| compound | electron mass [m_e], experimental |
|---|---|
| TlCl (polaron mass) | 0.56 |
| Ge (Fd-3m, diamond, longitudinal, 30 to 100 K) | 1.57 |